Values from experiment

[experimental] Al(PO3)3 (amorphous, glass, below glass transition, heated at 5 K/min): linear thermal expansion coefficient = 6 10⁻⁶/K
[experimental] BeAl2O4 (chrysoberyl, along b): linear thermal expansion coefficient = 6.1 10⁻⁶/K
[experimental] Cu (183 to 258 K): linear thermal expansion coefficient = 14 10⁻⁶/K
[experimental] Zn (hexagonal, along c, 300 K): linear thermal expansion coefficient = 64 10⁻⁶/K